Values from experiment

GaN (P63mc, wurtzite, 298 K) by measurement -> piezoelectric coefficient e15 -0.3 C/m²
Ba2NaNb5O15 by measurement -> piezoelectric coefficient e15 2.8 C/m²